Laboratory data

Experiments find that NdB6 (ceramic, total, hot-pressed, 298 K) has a thermal conductivity of 47.3 W/(m K).

Experiment gives Fe3O4 (298 K) a thermal conductivity of 7 W/(m K).

Experiment gives Pd (373 K) a thermal conductivity of 73.46 W/(m K).

Experiments find that Cs (high purity, 20 K) has a thermal conductivity of 62 W/(m K).

Experiments find that W (polycrystal, 273 K) has a thermal conductivity of 182 W/(m K).

Experiment gives K (Im-3m, bcc, 298 K) a thermal conductivity of 102.5 W/(m K).

Experiments find that Na (Im-3m, bcc, 293 K) has a thermal conductivity of 135 W/(m K).

Experiment gives Ge0.3Si0.7 (1.8e+20 carriers per cm³, p-type, B-doped, 1173 K) a thermal conductivity of 4.6 W/(m K).

Experiments find that As (373 K) has a thermal conductivity of 42.7 W/(m K).

Experiments find that CdS (hexagonal, 300 K) has a thermal conductivity of 27 W/(m K).

Experiments find that Te (trigonal, 298 K) has a thermal conductivity of 2.3 W/(m K).

Experiment gives Al2O3 (R-3c, ceramic, α (corundum), 99-99.7% purity, density 3.89-3.96 g/cm3, 298 K) a thermal conductivity of 30.4 W/(m K).